Measured properties

Rb2O (cubic, 298 K) | experimental | formation enthalpy -338.9 kJ/mol
KO2 | experimental | formation enthalpy -279.7 kJ/mol
ZrRu | experimental | formation enthalpy -150 kJ/mol
H6TeO6 (monoclinic) | experimental | formation enthalpy -1287 kJ/mol
ReCl5 (298 K) | experimental | formation enthalpy -360 kJ/mol
BaF2 (298 K) | experimental | formation enthalpy -1200 kJ/mol
Cu2O (298 K) | experimental | formation enthalpy -173.2 kJ/mol
VBr3 (R-3, BiI3 type) | experimental | formation enthalpy -447 kJ/mol
ThO2 (298 K) | experimental | formation enthalpy -1220 kJ/mol
TiS (298.15 K) | experimental | formation enthalpy -282.1 kJ/mol
CaB2O4 (orthorhombic, 298 K) | experimental | formation enthalpy -2077 kJ/mol
AgIO3 | experimental | formation enthalpy -171.5 kJ/mol
Na2UO4 (α, 298.15 K) | experimental | formation enthalpy -1892.4 kJ/mol
BaZrO3 | experimental | formation enthalpy -1779.4 kJ/mol
CsBrO3 (298 K) | experimental | formation enthalpy -374.5 kJ/mol
KAlSi2O6 (leucite, 298 K) | experimental | formation enthalpy -3029.2 kJ/mol
Tb2O3 | experimental | formation enthalpy -1866 kJ/mol
W2N (298 K) | experimental | formation enthalpy -71.13 kJ/mol
Ag2S (acanthite, 298.15 K) | experimental | formation enthalpy -32.346 kJ/mol
SiO2 (C2/c, coesite, assessed for consistency with phase equilibria, 298 K) | experimental | formation enthalpy -907.6 kJ/mol
SiO2 (cristobalite α) | experimental | formation enthalpy -908.3 kJ/mol
TaSi2 (298 K) | experimental | formation enthalpy -119.3 kJ/mol
TlCl (298 K) | experimental | formation enthalpy -204.1 kJ/mol
NiFe2O4 (cubic) | experimental | formation enthalpy -1077 kJ/mol
TlF (distorted NaCl) | experimental | formation enthalpy -326 kJ/mol
CoS2 (cubic, 298 K) | experimental | formation enthalpy -153.1 kJ/mol
PbO2 (α, 298 K) | experimental | formation enthalpy -265.8 kJ/mol
MoO2Cl2 | experimental | formation enthalpy -720.1 kJ/mol
ZnBr2 (tetragonal) | experimental | formation enthalpy -330 kJ/mol
HfO2 | experimental | formation enthalpy -1094 kJ/mol
HBO2 (cubic, 298 K) | experimental | formation enthalpy -804.03 kJ/mol
CdAl2O4 (298 K) | experimental | formation enthalpy -1919 kJ/mol